Q: What bulk modulus has been measured for Si44.5I9.5 (clathrate, Murnaghan fit to volume vs. pressure)?
A: 95 GPa.